Experimental results

According to lab measurements, Fe38Ni38B24 (amorphous, room-temperature value, melt-spun ribbon, 298 K) has a saturation moment per atom of 0.851 μB.
According to lab measurements, Ba2Zn2Fe12O22 (Y-type hexagonal ferrite, 0 K) has a saturation moment per atom of 0.484 μB.
According to lab measurements, UGa2 (P6/mmm, AlB2 type, 4.2 K) has a saturation moment per atom of 0.903 μB.
According to lab measurements, NiFe1.25Al0.75O4 (quenched from 1350 C, extrapolated to 0 K) has a saturation moment per atom of 0.0829 μB.
According to lab measurements, NiFe1.5In0.5O4 (slowly cooled from 1400 C) has a saturation moment per atom of 0.471 μB.
According to lab measurements, Fe2MnSi (L21, spontaneous magnetisation at 4.2 or 5 K) has a saturation moment per atom of 0.44 μB.
According to lab measurements, CuCr2S4 (Fd-3m, spinel) has a saturation moment per atom of 0.71 μB.
In the laboratory, Co1.9Mn1.1O4 (spinel, 4 K) shows a saturation moment per atom of 0.157 μB.
In the laboratory, YCo9.5V2.5 (I4/mmm, ThMn12 type, 77 K) shows a saturation moment per atom of 0.352 μB.
According to lab measurements, DyCo12B6 (R-3m, SrNi12B6 type, 77 K) has a saturation moment per atom of 0.1 μB.
According to lab measurements, Li0.5Fe1.5GaO4 (quenched from 1200 °C, 78 K) has a saturation moment per atom of 0.4 μB.
According to lab measurements, RuEu1.6Ce0.4Sr2Cu2O10 (weak ferromagnet, net saturation moment, nominal oxygen content, 5 K) has a saturation moment per atom of 0.0229 μB.
In the laboratory, Fe0.894V0.106 shows a saturation moment per atom of 1.91 μB.
According to lab measurements, Co2TiGe (5 K) has a saturation moment per atom of 0.485 μB.
According to lab measurements, Fe (near 0 K) has a saturation moment per atom of 2.216 μB.
In the laboratory, Ni (0 K) shows a saturation moment per atom of 0.616 μB.
According to lab measurements, Mn3O4 (spinel, 4 K) has a saturation moment per atom of 0.264 μB.
In the laboratory, DyCo12B6 (R-3m, at 2 T, 4 K) shows a saturation moment per atom of 0.221 μB.
In the laboratory, Bi0.5La0.2Sr0.3MnO3 (ceramic, 4 K) shows a saturation moment per atom of 0.44 μB.
In the laboratory, Cu2MnAl (Heusler) shows a saturation moment per atom of 0.9 μB.
According to lab measurements, Rb(Zn0.78Li0.15Mn0.07)4As3 (along c, 5 K) has a saturation moment per atom of 0.0385 μB.
In the laboratory, Zn0.7Ge0.3Ni0.6Fe1.4O4 (spinel, 298 K) shows a saturation moment per atom of 0.174 μB.
In the laboratory, Co2CrAl shows a saturation moment per atom of 0.388 μB.
In the laboratory, Co2MnGa (Heusler) shows a saturation moment per atom of 1.02 μB.